Experimental results

I (measured at about half the Debye temperature) by measurement -> Debye temperature 106 K
Zn (calorimetric) by measurement -> Debye temperature 240 K
Tb (α′, elastic, 0 K) by measurement -> Debye temperature 177 K
ZnSnP2 (I-42d, chalcopyrite) by measurement -> Debye temperature 352 K
LiCl (Fm-3m, NaCl structure, near 0 K, elastic, 0 K) by measurement -> Debye temperature 429 K
NbB2 (300 K) by measurement -> Debye temperature 720 K
V (Im-3m, bcc, calorimetric, 298 K) by measurement -> Debye temperature 390 K
Pd (from data near half the Debye temperature, calorimetric) by measurement -> Debye temperature 275 K
Rb (limit as T approaches 0 K) by measurement -> Debye temperature 56 K
Ti0.25Nb0.75 (calorimetric) by measurement -> Debye temperature 254 K
ZnSe (high-temperature harmonic limit, extrapolated from heat capacity fit, natural isotopic composition, calorimetric) by measurement -> Debye temperature 317.9 K
Al (fit to heat capacity over a wide temperature range, pre-1926 data, calorimetric) by measurement -> Debye temperature 398 K
Ba8Ni2.6Si43.4 (Pm-3n, clathrate type-I, calorimetric) by measurement -> Debye temperature 450 K
Zn52Mg32Ga16 (icosahedral quasicrystal (Bergman-type), calorimetric) by measurement -> Debye temperature 243 K
Pu (monoclinic) by measurement -> Debye temperature 171 K
Gd0.7Ca0.3MnO3 (Pnma, ceramic, orthorhombic perovskite, calorimetric) by measurement -> Debye temperature 545 K